{"formula": "YbPO4 (I41/amd, zircon, 293 to 1273 K)", "source": "measured", "linear thermal expansion coefficient [10⁻⁶/K]": 6}
{"formula": "AlN (bulk value, 293 to 2173 K)", "source": "measured", "linear thermal expansion coefficient [10⁻⁶/K]": 6.1}